Measured properties

As measured, Al2O3 (ceramic, grain size 5 um) is found to have a Vickers hardness of 17.2 GPa. Cu3Al2 (δ, load-independent, from 0.5-49 N load series) was studied experimentally, and its Vickers hardness equals 6.25 GPa. As measured, Cu9Al4 (γ, load-independent hardness, corrected for indentation size effect) is found to have a Vickers hardness of 5.2 GPa. MgAl2O4 (ceramic, spinel, approximate, HV10 (10 kgf load), fine-grained) was studied experimentally, and its Vickers hardness equals 15 GPa. As measured, Ti3GeC2 (polycrystal) is found to have a Vickers hardness of 2.2 GPa. SiB6 was studied experimentally, and its Vickers hardness equals 22.54 GPa. NbAl3 (polycrystal, nanocrystalline, maximum at 55 nm grain size, 300 K) was studied experimentally, and its Vickers hardness equals 12.2 GPa. As measured, (ZrO2)0.98(Y2O3)0.02 (ceramic, hot pressed 1500 C 6 min, 99.2% dense, minor Al2O3) is found to have a Vickers hardness of 12.2 GPa. SiC (ceramic, hot pressed 2000 C with 0.83 wt% Al additive, mostly 6H) was studied experimentally, and its Vickers hardness equals 23.4 GPa. As measured, ZnTe (F-43m, sphalerite, 20 g load) is found to have a Vickers hardness of 0.9 GPa. As measured, Ti3AlC2 (polycrystal, bulk, grain size 25 um) is found to have a Vickers hardness of 3.5 GPa. Si ((110) face, 50 g load) was studied experimentally, and its Vickers hardness equals 11.3 GPa. As measured, W is found to have a Vickers hardness of 4.3 GPa. Al2O3 (α) was studied experimentally, and its Vickers hardness equals 21 GPa. Zn was studied experimentally, and its Vickers hardness equals 0.35 GPa. CaF2 (Fm-3m, fluorite, microhardness) was studied experimentally, and its Vickers hardness equals 1.9 GPa.